GaP0.8As0.2 possesses a band gap of 2.2 eV.

The conduction band of Li3AlP2 lies 2.75 eV above its valence band.